Table 2. Bandgap of some solids
Material	E_g (eV)
Y6Ge2.5S14	1.71
Ce3I(SiS4)2	2.92